Experimental results

As measured, ZnSe (n-type, with Ag, 300 K) is found to have a Schottky barrier for electrons of 1.21 eV.
As measured, Si (with IrSi) is found to have a Schottky barrier for electrons of 0.93 eV.